{"formula": "Cd2Nb2O7 (cubic, approximate)", "source": "lab-measured", "melting point [°C]": 1450}
{"formula": "K2UCl5", "source": "lab-measured", "melting point [°C]": 660}